When KAlSi3O8 (triclinic, C-centred cell, K-exchanged feldspar, about 99 mol% Or) is measured, the unit cell is a = 8.59 Å, b = 12.97 Å, c = 7.23 Å. When PtS (tetragonal) is measured, the unit cell is a = 3.48 Å. When LiBr (Fm-3m, NaCl structure) is measured, the unit cell is a = 5.49 Å. Researchers measured CoPSe (pararammelsbergite type, 298 K) and found that its unit cell is c = 11.19 Å.